Experimental results

ZnSe (at 4000 nm, CVD material, 298 K) by measurement -> refractive index 2.433
BaMgF4 (at 1060 nm, greatest principal value) by measurement -> refractive index 1.467
KMgCl3(H2O)6 (at 589 nm, greatest principal value) by measurement -> refractive index 1.4937
Li2Si2O5 (at 589 nm, low-temperature form, greatest principal value) by measurement -> refractive index 1.56
Al2SiO4F2 (at 589 nm, topaz, blue natural gem, greatest principal value) by measurement -> refractive index 1.62
K2HfF6 (monoclinic, least principal value) by measurement -> refractive index 1.449
CaB6O10(H2O)5 (P21/c, at 589 nm, gowerite, greatest principal value) by measurement -> refractive index 1.55
Fe2SiO4 (at 589 nm, fayalite, middle principal value) by measurement -> refractive index 1.87
NaAlSi2O6(H2O) (at 589 nm, analcime) by measurement -> refractive index 1.487
Ca4Al2Fe2O10 (at 671 nm, brownmillerite, greatest principal value) by measurement -> refractive index 2.04
C (Fd-3m, diamond, type I, 298 K) by measurement -> refractive index 2.4173
Fe(SO4)Cl(H2O)6 (P21/c, at 589 nm, xitieshanite, middle principal value) by measurement -> refractive index 1.57
Y2O3 (bcc) by measurement -> refractive index 1.92
Li(N2H5)SO4 (at 546 nm, along b, 298 K) by measurement -> refractive index 1.5354
Al4C3 (at 589 nm, hexagonal) by measurement -> refractive index 2.7
Ca0.66Fe1.34Si2O6 (at 589 nm, clinopyroxene, least principal value) by measurement -> refractive index 1.744
SiO (at 600 nm) by measurement -> refractive index 1.95
(UO2)3(SO4)2(OH)2(H2O)8 (at 589 nm, zippeite, monoclinic) by measurement -> refractive index 1.717
KH2PO4 by measurement -> refractive index 1.51
LiNbO3 (R3c, at 1600 nm, 0.5 wt% MgO added, in the basal plane, 298 K) by measurement -> refractive index 2.2139
CaSi3Al2O10(H2O)2 (at 589 nm, metascolecite, mean index, partly dehydrated scolecite) by measurement -> refractive index 1.523
Ag (at 1000 nm) by measurement -> refractive index 0.25
TiO2 (at 589 nm, anatase, in the basal plane) by measurement -> refractive index 2.561
PbCl2 (film, at 10000 nm, evaporated) by measurement -> refractive index 2